composition & method & Schottky barrier for electrons [eV] \\
\hline
Si ((111) face, clean cleaved surface, with Au) & experiment & 0.73 \\
Si (n-type Si, with NiSi) & experiment & 0.65 \\